{"formula": "Si (at 10000 nm, band 9-11 um, 298 K)", "source": "lab-measured", "reflectance [%]": 28}